[measured] Nb0.25Ti0.65Hf0.1 (Im-3m, polycrystal, bcc, cold-worked wire, quenched from 1100 C): superconducting temperature = 6.8 K
[measured] Tl0.5Pb0.5Sr2CaCu2O7 (approximate value): superconducting temperature = 85 K